## RbCs2C60 (Fm-3m, fcc, approximate value)
Measured results
superconducting temperature: 33 K

## Nb3Ga (Pm-3n, A15, before neutron irradiation)
Measured results
superconducting temperature: 20.3 K

## PuRhGa5
Measured results
superconducting temperature: 8.7 K

## BaSi2 (AlB2 type)
Measured results
superconducting temperature: 8.9 K

## Tl (zero field)
Measured results
superconducting temperature: 2.392 K

## HgBa2Ca2Cu3O8.44
Measured results
superconducting temperature: 135 K

## Ba0.63K0.37BiO3 (Pm-3m, cubic)
Measured results
superconducting temperature: 32 K

## Bi2Sr2CaCu2O8 (approximate, oxygen-deficient O(8-delta))
Measured results
superconducting temperature: 85 K